Values from experiment

compound	saturation magnetisation (experimental) [T]
Ba2Zn2Fe28O46 (X-type hexaferrite, 300 K)	0.478
YFeO3 (weak ferromagnetism of canted antiferromagnet, along easy axis, along c, 298 K)	0.0105
SmFeO3 (orthorhombic distorted perovskite, weak ferromagnetism of canted antiferromagnet, along a)	0.00839
CrO2 (film, epitaxial (100) film on TiO2(100), 300 K)	0.565
Sm0.85Tm2.15Fe5O12 (Ia-3d, film, garnet, 4piMs of bubble material)	0.1378
MnBi (0 K)	0.855
Sm2Fe17N3 (N content 3-δ, nearly full occupancy, 298 K)	1.54
MgFe2O4 (spinel, depends on heat treatment, 298 K)	0.138
Fe82B13Ge5 (amorphous, metallic glass, 298 K)	1.72
Fe0.780Al0.220	1.48
YCo5 (P6/mmm, CaCu5 type)	1.07
Fe2O3 (hematite (α), weak moment from spin canting, 297 K)	0.00327
Y3Fe5O12 (298 K)	0.17
Fe0.938Si0.062 (3.2 wt% Si, 298 K)	2
Co0.487Fe0.513 (50% Co by weight)	2.4
Ba2Mg2Fe12O22 (Y-type, 293 K)	0.15
Co65Cr20Pt15	0.415
Co2Mn0.6Fe0.4Si (film, Heusler, single-crystal film)	1.257
CrO2 (293 K)	0.62
Fe4N (film, 58 nm epitaxial film on MgO(100), 298 K)	1.327
TmFeO3 (orthorhombic distorted perovskite, weak ferromagnetism of canted antiferromagnet, along c)	0.014
La2Fe14B (4.2 K)	1.5
Mn5Ge3C0.6 (film, as-grown epitaxial film on Ge(111), before annealing, 15 K)	1.01
Fe (pure, annealed)	2.15